Values from experiment

composition & method & standard entropy [J/(mol K)] \\
\hline
B (298.15 K) & experiment & 5.8 \\
FeBr2 (298 K) & experiment & 141 \\